compound, source, Debye temperature [K]
"Ti2AlN (211 MAX phase, diffraction)", lab-measured, 600
"MgO (Fm-3m, rock salt, Hill average from single-crystal constants, elastic, 293 K)", lab-measured, 940.7
ZnS (β), lab-measured, 340
Ge (calorimetric), lab-measured, 372
"Zn (P63/mmc, hcp)", lab-measured, 316
"Dy (α', calorimetric, 0 K)", lab-measured, 192
EuO (Fm-3m), lab-measured, 350
"LiCl (Fm-3m, NaCl structure, near 0 K, calorimetric, 0 K)", lab-measured, 422
"Ti2AlC (211 MAX phase, calorimetric)", lab-measured, 746
"Ni (limit T to 0 K, calorimetric)", lab-measured, 477
"Pd (cubic, elastic, 0 K)", lab-measured, 275.92
"Nd (P63/mmc, dhcp)", lab-measured, 159